When S (powder, orthorhombic, to monoclinic, approximate onset from mode discontinuity) is measured, the transition pressure is 6 GPa.
Researchers measured CoI2 (isostructural Mott transition to non-magnetic metallic state) and found that its transition pressure is 13 GPa.
When NaClO3 (I, to II, 343 K) is measured, the transition pressure is 1.5 GPa.
When NaClO3 (between phases III and IV, 373 K) is measured, the transition pressure is 3.1 GPa.